Experimental results

Researchers measured FeO(OH) (at 589 nm, goethite) and found that its refractive index is 2.4. Researchers measured Si (at 700 nm, phase in Al alloys) and found that its refractive index is 3.8. Researchers measured TlIO3 (at 532 nm, in the basal plane, 298 K) and found that its refractive index is 2. When RbClO3 (at 589 nm, in the basal plane) is measured, the refractive index is 1.6. When (NH4)2FeCl5(H2O) (at 589 nm, single value) is measured, the refractive index is 1.8. When BiVO4 (Pbcn, at 671 nm, pucherite, middle principal value) is measured, the refractive index is 2.5. When MnSn(BO3)2 (R-3, at 589 nm, tusionite, dolomite type, along c) is measured, the refractive index is 1.8. When Si (amorphous, at 413.3 nm) is measured, the refractive index is 4.4. Researchers measured Lu2SiO5 (at 420 nm) and found that its refractive index is 1.8. Researchers measured Al2O3 (R-3c, at 589 nm, corundum, single listed index) and found that its refractive index is 1.8. Researchers measured K2Cu(SO4)2(H2O)6 (at 434 nm, middle principal value) and found that its refractive index is 1.5. Researchers measured PbS (Fm-3m, NaCl type) and found that its refractive index is 3.7. Researchers measured SrS2O6(H2O)4 (at 492 nm, rhombohedral, along c) and found that its refractive index is 1.5. Researchers measured CaAl2O4 (at 589 nm, monoclinic, least principal value) and found that its refractive index is 1.6. Researchers measured ZnS (F-43m, at 589 nm, sphalerite) and found that its refractive index is 2.4. Researchers measured ZnSe (mid-IR window material, rounded value) and found that its refractive index is 2.4. When KF (average, nominally visible light, 298 K) is measured, the refractive index is 1.4. Researchers measured KAlSi3O8 (at 589 nm, adularia, natural, 92.8 mol% Or, 6.6% Ab, middle principal value) and found that its refractive index is 1.5. Researchers measured Y3Al5O12 (at 1064 nm, Nd-doped, about 1%) and found that its refractive index is 1.8. Researchers measured Ba0.7Sr0.3TiO3 (film, at 780 nm, on MgO-buffered Si) and found that its refractive index is 2. When VSi2 (P6222, at 253 nm, C40, along c) is measured, the refractive index is 2.7. Researchers measured BaSO4 (barite, mean of principal indices) and found that its refractive index is 1.6. When BaF2 (at 10600 nm) is measured, the refractive index is 1.4. Researchers measured CaZn2(AsO4)2(H2O) (C2/c, at 589 nm, prosperite, greatest principal value) and found that its refractive index is 1.8. When MoS2 (monolayer, at 590 nm) is measured, the refractive index is 3.9. Researchers measured PbCu(SO4)(OH)2 (at 589 nm, linarite, monoclinic, least principal value) and found that its refractive index is 1.8. When MnSO4(H2O) (at 589 nm, in white light, middle principal value) is measured, the refractive index is 1.6. When LaSr(CO3)2(OH)(H2O) (Pnma, at 589 nm, ancylite-(La), natural mineral, part Ce for La, least principal value) is measured, the refractive index is 1.6. When Sb2O3 (film, at 550 nm, sputtered film) is measured, the refractive index is 2. Researchers measured Au (at 193 nm) and found that its refractive index is 1.4. Researchers measured C (diamond, average over visible light) and found that its refractive index is 2.4. Researchers measured Rb2Co(SO4)2(H2O)6 (at 656 nm, middle principal value) and found that its refractive index is 1.5.